Experimental results

[measured] MnF2 (tetragonal, 4.2 K): magnetic order = antiferromagnetic
[measured] Fe10S11 (hexagonal pyrrhotite, stable state below gamma-transition): magnetic order = antiferromagnetic
[measured] PuFe2 (Fd-3m, C15 Laves (MgCu2 type)): magnetic order = ferromagnetic
[measured] EuCu2Ge2 (I4/mmm, ThCr2Si2 type): magnetic order = antiferromagnetic
[measured] SmRh4B4: magnetic order = antiferromagnetic
[measured] Co61.6Fe4.2Ni4.2Si10B20 (amorphous): magnetic order = ferromagnetic
[measured] Sr2Mn2CuAs2O2: magnetic order = ferrimagnetic
[measured] GdPd2Ge (Pnma, Fe3C type): magnetic order = antiferromagnetic
[measured] SmOs2 (P63/mmc, C14 Laves): magnetic order = ferromagnetic
[measured] SmCoAsO (polycrystal, zero-field ground state; ferromagnetic at intermediate temperature): magnetic order = antiferromagnetic
[measured] HoAl (noncollinear): magnetic order = ferromagnetic
[measured] NiS (hexagonal, NiAs type, low-temperature phase): magnetic order = antiferromagnetic
[measured] Ba0.2Nd0.8CoO3 (polycrystal, pseudocubic perovskite): magnetic order = ferromagnetic
[measured] Tb2RhSi3 (AlB2-derived hexagonal): magnetic order = antiferromagnetic
[measured] La0.4Ca0.6MnO3 (perovskite, CE type, 71% of Mn as Mn4+): magnetic order = antiferromagnetic
[measured] YCo4B: magnetic order = ferromagnetic